Experimental results

Q: What bond length has been measured for Th6Mn23 (Fm-3m, Th6Mn23 type, for Th-Mn)?
A: 3.08 Å.